ErPd₂Sn is metallic, so its band gap is 0 eV.

YPd₂B₂C is a metal, with no band gap.

Pd₅B₂ has a band gap of 0 eV. It is a metal.

PdSb₂ is a metal, with no band gap.